Laboratory data

Experiment gives Nd2O3 (film, at 2000 nm, varies with substrate temperature) a refractive index of 1.95.

Experiments find that LiIO3 (at 399.6 nm, in the basal plane) has a refractive index of 1.9464.

Experiment gives Ca(UO2)2(PO4)2(H2O)10 (I4/mmm, at 589 nm, autunite, along c) a refractive index of 1.553.

Experiment gives H2Ca4Mg(AsO4)4(H2O)12 (at 589 nm, picropharmacolite, greatest principal value) a refractive index of 1.578.